Experimental results

## Al2O3 (corundum, specific gravity)
Measured results
density: 4.03 g/cm³

## ZnSe (CVD, Raytheon Raytran)
Measured results
density: 5.27 g/cm³

## Al2O3 (ceramic, sintered ceramic, small oxide sintering-aid addition)
Measured results
density: 3.981 g/cm³

## Ag0.6Pd0.4
Measured results
density: 11.1 g/cm³

## Mn(OH)2 (pyrochroite, specific gravity, 291 K)
Measured results
density: 3.258 g/cm³

## (NH3OH)Br (solid, 277 K)
Measured results
density: 2.35 g/cm³

## W (specific gravity relative to water, 293 K)
Measured results
density: 19.3 g/cm³

## Ca(Ni0.33Nb0.67)O3 (perovskite-type)
Measured results
density: 4.823 g/cm³

## TlCl (Pm-3m, powder, CsCl type, 300 K)
Measured results
density: 7.021 g/cm³

## NbN (ε, hexagonal)
Measured results
density: 8.4 g/cm³

## B (298 K)
Measured results
density: 2.4 g/cm³

## ZnO (P63mc, zincite)
Measured results
density: 5.605 g/cm³

## Ag8GeS6 (theoretical density from lattice parameters)
Measured results
density: 6.3 g/cm³

## Nd (Im-3m, β, bcc, phase stable above 868 C)
Measured results
density: 6.8 g/cm³

## Ti2O3F (P42/mnm, rutile, X-ray density)
Measured results
density: 4.26 g/cm³

## Cr3S4 (brezinaite)
Measured results
density: 4.12 g/cm³